Values from experiment

- SnF2 (monoclinic, against alpha-Sn, for Sn, 80 K): isomer shift (measured) 1.6 mm/s
- Ho2BaZnO5 (powder, against alpha-Fe; dilute Fe dopant at Zn site, for Fe): isomer shift (measured) 0.26 mm/s
- SmCo2Fe2B (6i site, relative to RhFe, for Fe, 298 K): isomer shift (measured) -0.157 mm/s
- FeCrO3 (α (haematite), relative to natural iron, doublet, for Fe, 300 K): isomer shift (measured) 0.26 mm/s